Reported measurements

- NaBr (298 K): formation enthalpy (experimental) -361.95 kJ/mol